Experimental results

- V2O3 (monoclinic, low-temperature insulating phase): magnetic order (lab-measured) antiferromagnetic